Laboratory data

BaPbO3 (orthorhombic perovskite) was studied experimentally, and its unit cell equals a = 6.024 Å, b = 6.065 Å, c = 8.506 Å.

AlCl3 (monoclinic, D0_15 type) was studied experimentally, and its unit cell equals a = 5.93 Å, b = 10.24 Å, c = 6.14 Å.

As measured, LiSnS2 (trigonal) is found to have a unit cell of a = 3.67 Å.

As measured, CdAl2Se4 (tetragonal, chalcopyrite type) is found to have a unit cell of c = 10.68 Å.

KAlSi3O8 (potassium feldspar) was studied experimentally, and its unit cell equals a = 8.57 Å, b = 12.98 Å, c = 7.2 Å.

As measured, Mn1.65Zn0.9Sn0.45O4 (I41/amd, hausmannite type, quenched from 1100 C) is found to have a unit cell of c = 9.047 Å.

SnMn2Te4 (orthorhombic) was studied experimentally, and its unit cell equals a = 14.02 Å.

As measured, AlPO4 (C30) is found to have a unit cell of a = 5.01 Å.

As measured, Mn4(AsO4)(OH)6 (jarosewichite) is found to have a unit cell of a = 6.56 Å, b = 25.2 Å, c = 10 Å.

As measured, Ag2CdI4 (ε, tetragonal) is found to have a unit cell of a = 6.35 Å, c = 12.7 Å.

As measured, Fe (γ, fcc, 1698 K) is found to have a unit cell of a = 3.68 Å.

As measured, YbFe4Sb12 (filled skutterudite) is found to have a unit cell of a = 9.158 Å.